Experimental results

EuS was studied experimentally, and its formation enthalpy equals -443.5 kJ/mol.
As measured, AlI3 (hexagonal, 298.15 K) is found to have a formation enthalpy of -308 kJ/mol.
MoO3 (MoO3 type, 298 K) was studied experimentally, and its formation enthalpy equals -745.6 kJ/mol.
As measured, HgO (red, orthorhombic, 298 K) is found to have a formation enthalpy of -90.8 kJ/mol.